The band gap is 0.3 eV for TmTe and 0 eV for TmMo₆Se₈.